P3N3Cl6 (cyclic trimer) | measured | unit cell a = 14.15 Å, b = 6.2 Å, c = 13.07 Å